Laboratory data

As measured, CsH3(SO4)2 (mean S-O to non-hydroxyl oxygen, H2SO4 unit, for S-O) is found to have a bond length of 1.419 Å.
Cu7S4 (anilite, Cu(2) site, shortest, for Cu-S) was studied experimentally, and its bond length equals 2.3 Å.
As measured, NbSe3 (shortest Se-Se pair, in trigonal prismatic chain, for Se-Se) is found to have a bond length of 2.37 Å.
CdI2 (CdX2 type, for Cd-I) was studied experimentally, and its bond length equals 2.989 Å.
As measured, K3W2Cl9 (P63/m, for W-W) is found to have a bond length of 2.409 Å.
Ac (Fm-3m, fcc, for Ac-Ac, 298 K) was studied experimentally, and its bond length equals 3.75 Å.
Ar (Fm-3m, fcc, extrapolated to 0 K and zero pressure, for Ar-Ar, 0 K) was studied experimentally, and its bond length equals 3.76 Å.
CuO (tenorite, mean over the four bonds of the site, for Cu-O) was studied experimentally, and its bond length equals 1.956 Å.
Na8Al6Si6O24Cl2 (sodalite, for Na-Cl) was studied experimentally, and its bond length equals 2.734 Å.
As measured, Tm2O3 (Ia-3, Mn2O3 type, mean distance, six-coordinate metal, for Tm-O) is found to have a bond length of 2.25 Å.
As measured, Cs3Nb2Cl9 (metal-metal double bond in Nb2X9 dimer, for Nb-Nb) is found to have a bond length of 2.7 Å.
As measured, Zr2Ni (polycrystal, for Ni-Zr) is found to have a bond length of 2.74 Å.
OsSe2 (Pa-3, pyrite type, for Se-Se) was studied experimentally, and its bond length equals 2.43 Å.
OsP2 (Pnnm, powder, marcasite, four of the six bonds, for Os-P) was studied experimentally, and its bond length equals 2.376 Å.
CsMgCl3 (P63/mmc, hexagonal, CsNiCl3 type, for Mg-Cl) was studied experimentally, and its bond length equals 2.496 Å.
ErRh4B4 (P42/nmc, primitive tetragonal, for B-B) was studied experimentally, and its bond length equals 1.83 Å.
EuMg5 (P63/mmc, shortest Eu-Mg distance, for Eu-Mg) was studied experimentally, and its bond length equals 3.69 Å.
PdSi (Pnma, MnP type, for Pd-Si) was studied experimentally, and its bond length equals 2.449 Å.
K2Ce(NO3)5(H2O)2 (Fdd2, shortest of several, for Ce-O) was studied experimentally, and its bond length equals 2.584 Å.
As measured, K2MnCl4(H2O)2 (to water O, for Mn-O) is found to have a bond length of 2.175 Å.
KFeS2 (C2/c, intra-chain Fe-Fe distance, uniform, for Fe-Fe) was studied experimentally, and its bond length equals 2.7 Å.
As measured, Ag2Te (monoclinic Ag2Te-III, Ag(II) site, shortest distance, for Ag-Te) is found to have a bond length of 2.84 Å.
As measured, Np (β, tetragonal, for Np-Np, 586 K) is found to have a bond length of 2.75 Å.
ZrSiO4 (I41/amd, zircon, mean of SiO4 tetrahedron, for Si-O) was studied experimentally, and its bond length equals 1.623 Å.